## Pt (290 K)
Lab-measured results
thermal conductivity: 69.3 W/(m K)

## Al2O3 (R-3c, ceramic, α (corundum), 99.9% pure, 373 K)
Lab-measured results
thermal conductivity: 27.6 W/(m K)

## Cu (pure, 273 K)
Lab-measured results
thermal conductivity: 388 W/(m K)

## Cd3As2 (2e+18 carriers per cm³, undoped, 300 K)
Lab-measured results
thermal conductivity: 2.8 W/(m K)